{"formula": "RbAlSi3O8 (at 589 nm, greatest principal value)", "source": "experimental", "refractive index": 1.529}
{"formula": "Ba2NaNb5O15 (at 1064.2 nm, point group mm2, greatest principal value)", "source": "experimental", "refractive index": 2.2584}
{"formula": "(CaO)3(Fe2O3)(CaCl2)(H2O)10 (at 589 nm, along c)", "source": "experimental", "refractive index": 1.597}
{"formula": "LiInS2 (at 600 nm, as-grown, least principal value)", "source": "experimental", "refractive index": 2.2011}
{"formula": "Rh(NH3)3(NO2)3 (at 589 nm, middle principal value)", "source": "experimental", "refractive index": 1.72}
{"formula": "K2Pt(NO2)2Br2Cl2 (greatest principal value)", "source": "experimental", "refractive index": 1.908}
{"formula": "NaCl (at 1800 nm)", "source": "experimental", "refractive index": 1.5271}
{"formula": "Eu2O3 (at 589 nm, B-type)", "source": "experimental", "refractive index": 2.07}
{"formula": "PbO (at 589 nm, biaxial crystal, greatest principal value)", "source": "experimental", "refractive index": 2.71}
{"formula": "InP (film, at 1550 nm)", "source": "experimental", "refractive index": 3.16}
{"formula": "ZrSiO4 (at 589 nm, zircon, greatest principal value)", "source": "experimental", "refractive index": 2.015}
{"formula": "Si3N4 (amorphous, film, at 488 nm)", "source": "experimental", "refractive index": 1.957}
{"formula": "YAlO3 (at 587.6 nm, middle principal value)", "source": "experimental", "refractive index": 1.96}
{"formula": "ZnS (film, at 550 nm, indicative, varies with preparation)", "source": "experimental", "refractive index": 2.356}
{"formula": "Ge (mean over infrared transmission region)", "source": "experimental", "refractive index": 4}
{"formula": "Ag3AsS3 (at 633 nm, along c)", "source": "experimental", "refractive index": 2.739}
{"formula": "Mg(UO2)2(AsO4)2(H2O)12 (P42/n, at 589 nm, novacekite I, anomalously biaxial, middle principal value)", "source": "experimental", "refractive index": 1.57}
{"formula": "Ca4Mn4(SiO4)5(H2O)4 (at 589 nm, orientite, least principal value)", "source": "experimental", "refractive index": 1.758}
{"formula": "PbCO3 (at 589 nm, cerussite, least principal value)", "source": "experimental", "refractive index": 1.8}
{"formula": "Fe3(PO4)2(OH)3(H2O)5 (at 589 nm, ferristrunzite, middle principal value)", "source": "experimental", "refractive index": 1.698}
{"formula": "SiO2 (amorphous, at 3500 nm, fused quartz, Homosil/Herasil/Infrasil)", "source": "experimental", "refractive index": 1.4061}
{"formula": "CeFCO3 (bastnaesite)", "source": "experimental", "refractive index": 1.717}
{"formula": "NaNO3 (at 589 nm, along c)", "source": "experimental", "refractive index": 1.3348}
{"formula": "PbF2", "source": "experimental", "refractive index": 1.782}